| Compound | Eg (eV) |
|---|---|
| Nb3Tl | 0 |
| CuTlTe2 | 0.9 |
| Tl6SI4 | 2.04 |
| thallium monosulfide | 0.9 |
| La3Tl | 0 |
| AgTlSe2 | 0.72 |